Values from experiment

compound, source, formation enthalpy [kJ/mol]
"BeF2 (quartz type, 298 K)", experimental, -1010
Pb2O(SO4) (298 K), experimental, -1160
Hg2Na3, experimental, -94
"SrSe (powder, 298.15 K)", experimental, -396
"SiO2 (P41212, α-cristobalite, 298 K)", experimental, -907
"Sb2Se3 (Pnma, 298 K)", experimental, -128
VSi2 (hexagonal), experimental, -126
ZrO2 (298 K), experimental, -1080
Ag2FeGeTe4 (298 K), experimental, -167
"XeF2 (solid, 298 K)", experimental, -163
TbO2 (298 K), experimental, -972
"FeSO4 (orthorhombic, 298 K)", experimental, -928